Reported measurements

Measurements on CsI (adiabatic, 298 K) yield a bulk modulus of 12.4 GPa. By experiment, one obtains for TeO2 (paratellurite, adiabatic, 298 K) a bulk modulus of 43.7 GPa. By experiment, one obtains for CoO (Fm-3m, rock salt, isothermal, Hill average, 300 K) a bulk modulus of 179.27 GPa. By experiment, one obtains for MnCO3 (rhodochrosite, 300 K) a bulk modulus of 114 GPa. Measurements on La1.8Sr0.2CuO4 (298 K) yield a bulk modulus of 160 GPa. Measurements on W (isothermal, from single-crystal elastic constants, 273 K) yield a bulk modulus of 310.6 GPa. Measurements on KBr (adiabatic, from single-crystal elastic constants, 298 K) yield a bulk modulus of 14.9 GPa. By experiment, one obtains for C (Fd-3m, diamond, low-temperature limit) a bulk modulus of 442 GPa. Measurements on LiCoO2 yield a bulk modulus of 149 GPa. By experiment, one obtains for Al (from single-crystal elastic constants, 298 K) a bulk modulus of 76.4 GPa. By experiment, one obtains for NaCl (Fm-3m, halite) a bulk modulus of 25.2 GPa. Measurements on CsI (Pm-3m, cesium chloride, from stiffness constants) yield a bulk modulus of 12.9 GPa.